Measured properties

According to lab measurements, H2O (P63/mmc, polycrystal, ice Ih, 260 K) has a Poisson's ratio of 0.33. In the laboratory, Al (with 0.5% Fe, 0.4% Cu) shows a Poisson's ratio of 0.339. According to lab measurements, Al (99.5% purity (1350 aluminum), 293 K) has a Poisson's ratio of 0.33. In the laboratory, Co shows a Poisson's ratio of 0.334.